Measurements on Cu2CdSnSe4 yield a melting point of 1054 K. Measurements on AgGaSe2 yield a melting point of 1130 K. By experiment, one obtains for ZnI2 a melting point of 719.15 K. Measurements on FeO (wüstite) yield a melting point of 1643 K. By experiment, one obtains for Mn (Solid IV) a melting point of 1517 K. Measurements on KCl yield a melting point of 1043 K. Measurements on KClO3 yield a melting point of 640 K. By experiment, one obtains for GaP (zincblende) a melting point of 1738 K.